Experimental results

Measurements on AgSbS2 (above 676 K) yield a temperature slope of the gap of -0.495 meV/K.
By experiment, one obtains for PbTe (Fm-3m, cubic) a temperature slope of the gap of 0.45 meV/K.
By experiment, one obtains for PbTe (thermal gap, extrapolated to zero pressure, Hall effect and resistivity) a temperature slope of the gap of 0.4 meV/K.
By experiment, one obtains for GaAs (direct gap, linear coefficient) a temperature slope of the gap of -0.395 meV/K.
By experiment, one obtains for GeSe (indirect, E parallel to a, along a) a temperature slope of the gap of -0.86 meV/K.
By experiment, one obtains for ZnS (F-43m, zincblende, direct gap) a temperature slope of the gap of -0.53 meV/K.
By experiment, one obtains for GaAs (200 to 350 K) a temperature slope of the gap of -0.43 meV/K.
By experiment, one obtains for AlP (zincblende, 300 K) a temperature slope of the gap of -0.258 meV/K.
Measurements on KH3(SeO3)2 (optical gap, above transition at -62 C, optical absorption edge) yield a temperature slope of the gap of -0.7 meV/K.
By experiment, one obtains for HgTe a temperature slope of the gap of 0.5 meV/K.
Measurements on Te (A8, above 77 K) yield a temperature slope of the gap of -0.07 meV/K.
By experiment, one obtains for Si a temperature slope of the gap of -0.28 meV/K.